Laboratory data

compound, source, melting point [°C]
ICl, measured, 25
NH4Cr(SO4)2(H2O)12 (cubic), measured, 100
Ca12Al14O33, measured, 1413
YbI2, measured, 780
K2Ti6O13 (whiskers), measured, 1370
RbFe(SO4)2(H2O)12 (hydrate), measured, 50
Tl2S, measured, 448
YI3, measured, 1000
"NbSn2 (δ, incongruent, peritectic)", measured, 840
NiSb, measured, 1153
WC, measured, 2860
Fe2O3 (approximate), measured, 1565
Ag0.6Pd0.4, measured, 1237
ThSe, measured, 1880
K3TbF6 (β), measured, 885
CaCl2(H2O)2 (incongruent), measured, 176
Cs, measured, 28
W2C (approximate), measured, 2855
Mn3O4, measured, 1590
LaCrO3 (sample may contain 5 wt% CaCr2O4), measured, 2430
H2S5, measured, -50
Se (gray), measured, 221
NbN, measured, 2200
Mg2Nb2O7 (approximate), measured, 1510
Pd5P2 (incongruent), measured, 860
KNbO3 (cubic), measured, 1039
"Ta (Im-3m, bcc)", measured, 2980
H2SO4(H2O), measured, 8.62
N2 (solid), measured, -210.5
LaBr3 (P63/m), measured, 783
C3O2, measured, -111.3
DyTl3I6 (congruent), measured, 443